Values from experiment

[lab-measured] Pb(Zn0.3333Nb0.6667)0.955Ti0.045O3 ([001] poled, domain engineered): piezoelectric coefficient d31 = -1000 pC/N
[lab-measured] BaTiO3 (tetragonal, multidomain, [111] poled, domain size over 50 um, electric field after low uniaxial stress, along [111]): piezoelectric coefficient d31 = -136 pC/N